formula	isomer shift (experimental) [mm/s]
Be3Al2Si6O18 (P6/mcc, powder, beryl (emerald), against alpha-Fe; dilute Fe3+ impurity at Al site, natural Goiás emerald, for Fe, 298 K)	0.58
FeI2(NH3)6 (relative to iron metal, for Fe, 100 K)	1.18
InSb (relative to Ni21Sn2B6 (121mSn source), for Sb)	-1.666
Fe2O3 (powder, hematite, relative to alpha-Fe; bulk site, sol-gel powder, 48 nm crystallites, for Fe, 298 K)	0.38
FeC0.076 (Fm-3m, austenite, vs alpha-Fe at room temperature; Fe with C only in second shell (ordered-model fit), for Fe)	0.05
SnO (amorphous, film, relative to BaSnO3; SnO component of as-deposited film, 3.6% oxygen, for Sn, 295 K)	2.73
CoFe2O4 (powder, relative to metallic iron, A (tetrahedral) site, 200-500 nm particles, for Fe, 298 K)	0.28
(Ca0.98Na0.03)(Mg0.68Al0.16Fe0.10Ti0.04)(Si1.77Al0.23)O6 (C2/c, powder, diopside, Fe2+, against alpha-Fe, for Fe, 225 K)	1.21
Fe3O4 (spinel, centre shift vs Fe, octahedral Fe2.5+, for Fe, 310 K)	0.63
Eu0.9MoO4 (scheelite type, Eu(II) site, relative to EuF3, for Eu)	-11.7
Fe3O4 (orthorhombic low-temperature, Fe3+ on A and B sites, relative to hydrated sodium nitroprusside, for Fe, 85 K)	0.78
YCo3FeB (6i site, relative to alpha-Fe, for Fe, 78 K)	0.03
TeCl4 (relative to I-125 in Cu source, for Te)	1.1
EuFe4P12 (Im-3, filled skutterudite, relative to Fe, for Fe, 300 K)	0.06
LaCoO3 (vs potassium ferrocyanide; approximate peak position; dilute 57Co-doped source, high-spin Fe3+ peak, for Fe, 298 K)	0.4
Ba0.4La0.6CoO3 (relative to Fe metal; high-energy line, high-spin trivalent site, for Fe, 295 K)	0.48